Laboratory data

compound	Néel temperature (lab-measured) [K]
CaMn7O12 (incommensurate helical magnetic structure below this)	90
AmO2 (Fm-3m, polycrystal, fluorite, no order seen by neutrons or Mössbauer)	8.5
Cr0.75Fe0.25Sb	680
GdPdSn	14.6
SmFeAsO (rare-earth sublattice ordering)	5.4
(NH3)K3C60 (powder, deuterated, ND3 in place of NH3)	36.5
FeMnAs	463
SmOFeAs (Sm sublattice ordering, approximate)	6
UGeSe	40
YBaMn2O5.5 (Ibam)	140
Tb (hcp, helical antiferromagnet to paramagnet)	230
TbSb	14
Ho5Co6Sn18 (I41/acd, polycrystal, Tb5Rh6Sn18 type, ferromagnetic transition at higher temperature)	7.6
DyBa2Cu4O8 (powder, Dy 2-D ordering)	1.1
SmTiO3 (perovskite)	54
FeO (Fe-deficient)	200
CsMnBr3(H2O)2	5.75
PrFeO3	707
ErMn2Ge2 (Mn sublattice; ferromagnetic at low temperature)	390
Rb2CuCl4	13.8
CeAg2In (Fm-3m, L2_1 (Heusler))	2.5
FeF3 (R-3c, rhombohedral, canted antiferromagnet, weak ferromagnet)	363
LaVO3 (perovskite)	143
Eu3O4 (orthorhombic)	5.3
CuO (C2/c, ceramic, monoclinic, upper transition TN2, to incommensurate spiral phase; collinear phase below about 213 K)	230
Nd	18
EuTe (film, epitaxial film about 40 nm thick on Si(100))	10.5
TaFe2 (P63/mmc, MgZn2 type)	30
BaFe2O4	900
YbMo6S8 (Chevrel phase)	2.75
NiBr2(H2O)2	6.23
BiFeO3	633.1